Values from experiment

- Mn0.55Al0.45 (P4/mmm, CuAu (L1_0) type, approximate; composition near 55 at.% Mn): Curie temperature (measured) 650 K
- NiFe2O4: Curie temperature (measured) 858 K
- NdCo2B2 (I4/mmm, ThCr2Si2 type): Curie temperature (measured) 32 K
- GdCo4B: Curie temperature (measured) 503 K
- BaMnFe6O11 (Y-type hexaferrite): Curie temperature (measured) 560 K
- Pt0.467Ni0.533 (disordered): Curie temperature (measured) 136 K
- EuO (slightly off-stoichiometric): Curie temperature (measured) 70 K
- ErRh4B4 (reentrant transition from superconducting to ferromagnetic state): Curie temperature (measured) 0.9 K
- Zn0.99Cu0.01O (film, p-type): Curie temperature (measured) 390 K
- Eu4As2S: Curie temperature (measured) 20 K
- Er2Co13Mn4: Curie temperature (measured) 610 K
- CrO2 (pure, undoped): Curie temperature (measured) 390 K